Measured properties

As4O6 (octahedral, 298 K) | experimental | formation enthalpy -314 kcal/mol
Cs2MnCl4 (298 K) | experimental | formation enthalpy -334 kcal/mol
Li2O | experimental | formation enthalpy -140 kcal/mol
Ni(IO3)2(H2O)2 (β, 298 K) | experimental | formation enthalpy -264 kcal/mol
MnO2 (298 K) | experimental | formation enthalpy -125 kcal/mol